Measured properties

Q: What unit cell has been measured for Pb0.986La0.014Zn0.1Sb0.2Zr0.336Ti0.364O3 (ceramic, tetragonal perovskite, sintered at 1050 C)?
A: a = 4.016 Å, c = 4.052 Å.

Task: give the experimental result for CrTe (P63/mmc, NiAs type, composition may deviate from nominal).
Answer: unit cell a = 3.96 Å, c = 6.16 Å

Q: What unit cell has been measured for TiN0.26H0.15 (P63/mmc, disordered hexagonal)?
A: a = 2.978 Å, c = 4.795 Å.

Q: What unit cell has been measured for ZrMn2 (P63/mmc, MgZn2 type (C14))?
A: a = 5.019 Å.